As measured, EuI2 (151Eu, Eu2+, against Eu2O3, for Eu, 298 K) is found to have an isomer shift of -14 mm/s.
As measured, K2Pt(CN)6 (relative to platinum metal, for Pt, 4.2 K) is found to have an isomer shift of -2.1 mm/s.
As measured, Li3Fe2(PO4)3 (relative to α-Fe, for Fe, 300 K) is found to have an isomer shift of 0.41 mm/s.
As measured, La0.3Sr0.7FeO3 (perovskite, relative to Fe foil, Fe5+ site, for Fe, 4.2 K) is found to have an isomer shift of -0.05 mm/s.
As measured, FeWO4 (P2/c, wolframite, relative to Rh matrix, for Fe, 77 K) is found to have an isomer shift of 1.1 mm/s.
Ca0.2Fe1.4Mg1.2Si3.5Al0.3O10(OH)2 (smectite, against Fe metal; octahedral Fe3+, 30% of area, for Fe, 298 K) was studied experimentally, and its isomer shift equals 0.37 mm/s.
As measured, Rb2FeF5 (powder, relative to iron metal at room temperature, for Fe, 300 K) is found to have an isomer shift of 0.42 mm/s.
As measured, PtI2 (relative to 195Au in Pt metal source at 4.2 K, for Pt, 4.2 K) is found to have an isomer shift of 0.58 mm/s.
As measured, FeOOH (goethite, relative to metallic iron, natural goethite in chert, for Fe, 298 K) is found to have an isomer shift of 0.38 mm/s.
As measured, YBa2Cu2.955Fe0.045O7 (orthorhombic, site A, relative to Fe metal at 300 K, oxygen content nominally 7, for Fe) is found to have an isomer shift of 0.05 mm/s.
As measured, Sb (relative to InSb, for Sb) is found to have an isomer shift of -2.8 mm/s.
FeF3(H2O)0.33 (Cmcm, hexagonal tungsten bronze, relative to metallic iron at 300 K, for Fe) was studied experimentally, and its isomer shift equals 0.44 mm/s.
La0.5Sr0.5Fe0.5Co0.5O3 (powder, perovskite, Fe4+ singlet, relative to metallic iron at room temperature, for Fe, 298 K) was studied experimentally, and its isomer shift equals 0.08 mm/s.
Fe5C2 (χ, against α-Fe; site with intermediate field, for Fe, 298 K) was studied experimentally, and its isomer shift equals 0.3 mm/s.
As measured, DyGa2 (relative to Dy2O3, measured above 4.2 K, for Dy) is found to have an isomer shift of -0.4 mm/s.
As measured, YbSO4 (relative to TmAl2 source, 170Yb, for Yb) is found to have an isomer shift of -0.42 mm/s.
Sm5Fe2B6 (vs alpha-Fe, Fe2 on R site, for Fe, 80 K) was studied experimentally, and its isomer shift equals 0.53 mm/s.
Np (α, 237Np, site II, against NpO2, for Np, 4.2 K) was studied experimentally, and its isomer shift equals -0.7 mm/s.
CuFeO2 (relative to Fe; temperature unspecified within 4.2-300 K, for Fe) was studied experimentally, and its isomer shift equals 0.5 mm/s.
FeOOH (goethite, relative to alpha-Fe, for Fe, 297 K) was studied experimentally, and its isomer shift equals 0.35 mm/s.
EuSO4 (Pnma, BaSO4 type, against Eu2O3, 153Eu 97 keV, for Eu, 4.2 K) was studied experimentally, and its isomer shift equals 15 mm/s.
Ag (dilute 57Co/57Fe impurity in host, against iron metal at room temperature, for Fe) was studied experimentally, and its isomer shift equals 0.51 mm/s.
SnSe (relative to alpha-Sn, for Sn) was studied experimentally, and its isomer shift equals 1.3 mm/s.
As measured, Y2Fe14B (8j1 site, vs alpha-Fe, for Fe, 298 K) is found to have an isomer shift of -0.05 mm/s.
As measured, TeF6 (against 125I in Cu source, 35.6 keV line, for Te) is found to have an isomer shift of -1.4 mm/s.
Zn0.97Fe0.03O (P63mc, powder, zincite, relative to alpha-Fe; as-milled, nominal composition, for Fe, 298 K) was studied experimentally, and its isomer shift equals 0.22 mm/s.
FePO4 (P3121, α, relative to α-iron at 295 K, for Fe, 300 K) was studied experimentally, and its isomer shift equals 0.3 mm/s.
As measured, Fe3(PO4)O3 (Fe(III)a site, relative to α-iron, for Fe, 4.2 K) is found to have an isomer shift of 0.31 mm/s.
As measured, Rb2SnF6 (relative to β-Sn, for Sn) is found to have an isomer shift of -3 mm/s.
As measured, Y2Fe14B (4e site, vs alpha-Fe, for Fe, 298 K) is found to have an isomer shift of -0.09 mm/s.
As measured, FeOOH (Pnma, α, relative to metallic iron, for Fe) is found to have an isomer shift of 0.35 mm/s.
As measured, FeS2 (Pa-3, powder, pyrite, against alpha-Fe at room temperature; mineral in coal, gamma-irradiated 284 Gy; quadrupole splitting fixed in fit, for Fe, 90 K) is found to have an isomer shift of 0.36 mm/s.